Values from experiment

[measured] Fe2B (298 K): density = 7.34 g/cm³
[measured] HfSi2 (orthorhombic, theoretical density from lattice): density = 8.03 g/cm³
[measured] ZnSO4(H2O)7 (P212121, goslarite): density = 2 g/cm³
[measured] Ti (polycrystal, commercially pure, 99.5% Ti, wrought, 298 K): density = 4.51 g/cm³
[measured] Fe2SiO4 (Pnma, fayalite (olivine), 298 K): density = 4.38 g/cm³
[measured] AlN (ceramic, sintered with CaO addition, typical value): density = 3.25 g/cm³
[measured] ZrC (face-centered cubic, theoretical density): density = 6.56 g/cm³
[measured] PbS (Fm-3m, galena): density = 7.602 g/cm³
[measured] Mn3Al2Si3O12 (Ia-3d, garnet, 298 K): density = 4.19 g/cm³
[measured] AlAsO4 (P3121, trigonal): density = 3.359 g/cm³
[measured] Sn (given as specific gravity): density = 7.31 g/cm³
[measured] C0.91H0.09 (amorphous, film, a-C:H, r.f. plasma from benzene, 600 V bias, sp3/sp2 0.5): density = 2 g/cm³
[measured] ErBr3 (R-3, FeCl3 type): density = 4.93 g/cm³
[measured] Rb2Pt(CN)4Cl0.3(H2O)3 (tetragonal): density = 2.98 g/cm³
[measured] ZnAl2O4 (Fd-3m, gahnite (spinel), natural mineral, given as specific gravity): density = 4.6 g/cm³
[measured] Sb (from specific gravity): density = 6.71 g/cm³